Measured properties

Measurements on CdP2 (2e+16 carriers per cm³, n-type, metal deposited in vacuum, cleaved surface, with In) yield a Schottky barrier for electrons of 0.81 eV.
By experiment, one obtains for InP ((100) face, n-type, chemically etched surface, Au/Ti contact, with Ti, 300 K) a Schottky barrier for electrons of 0.53 eV.
By experiment, one obtains for SrTiO3 (Nb-doped substrate, thin-film SrRuO3 contact, with SrRuO3, 300 K) a Schottky barrier for electrons of 1.1 eV.
Measurements on GaN (film, 7.1e+15 carriers per cm³, n-type, 100 um diode, ideality factor 1.03, with Ni) yield a Schottky barrier for electrons of 0.8 eV.
By experiment, one obtains for GaP (n-type, chemically etched surface, with Cu, 300 K) a Schottky barrier for electrons of 1.3 eV.
Measurements on Ge (n-type, with Cu) yield a Schottky barrier for electrons of 0.51 eV.
By experiment, one obtains for GaP (22-32 Å Pd interlayer under Au, average of three near-ideal diodes, with Pd, 300 K) a Schottky barrier for electrons of 1.4 eV.
Measurements on GaAs (film, 1e+16 carriers per cm³, MOCVD-grown GaAs, metal deposited in UHV, with Gd) yield a Schottky barrier for electrons of 0.75 eV.